FeO (Fm-3m, NaCl type, to rhombohedral; approximate; cation-deficient wustite, 298 K) was studied experimentally, and its transition pressure equals 18 GPa. KCl (Fm-3m, B1) was studied experimentally, and its transition pressure equals 1.9 GPa. As measured, Zn(IO3)2 (monoclinic, approximate, first subtle transition on compression, 298 K) is found to have a transition pressure of 3 GPa. As measured, Si (Fd-3m, diamond, to beta-Sn structure, approximate) is found to have a transition pressure of 12 GPa. As measured, Er (hR3 (Sm type), to hP4 (La type), 298 K) is found to have a transition pressure of 24 GPa. As measured, CaCO3 (CaCO3-VI, to CaCO3-III, on decompression, 298 K) is found to have a transition pressure of 5.4 GPa. Cs (Cs V, to Cs VI, hcp or dhcp; approximate) was studied experimentally, and its transition pressure equals 72 GPa. As measured, BaFe1.39Cr0.61As2 (I4/mmm, powder, ThCr2Si2 type, tetragonal, to collapsed tetragonal, approximate, 298 K) is found to have a transition pressure of 20.3 GPa. As measured, CuI (223 K) is found to have a transition pressure of 1.52 GPa. As measured, KCl (powder, low-pressure phase, to high-pressure phase, on compression, hydrostatic) is found to have a transition pressure of 2.53 GPa. As measured, TmSe0.32Te0.68 (continuous semiconductor to intermediate-valent metal transition) is found to have a transition pressure of 1.54 GPa. KBr (powder, high-pressure phase, to low-pressure phase, on decompression, hydrostatic) was studied experimentally, and its transition pressure equals 1.52 GPa.